FeWO4 (298 K) by measurement -> heat capacity 114.37 J/(mol K)
MgO (Fm-3m, periclase, 298 K) by measurement -> heat capacity 37.78 J/(mol K)
KAlSi3O8 (orthoclase) by measurement -> heat capacity 196 J/(mol K)
SiO2 (amorphous, silica glass) by measurement -> heat capacity 45 J/(mol K)
FeCO3 (chalybite (siderite)) by measurement -> heat capacity 88.15 J/(mol K)
TiO2 (powder, pressed pellets, 295.07 K) by measurement -> heat capacity 56.1 J/(mol K)
Pt by measurement -> heat capacity 26.12 J/(mol K)
ZnS (zincblende) by measurement -> heat capacity 44.8 J/(mol K)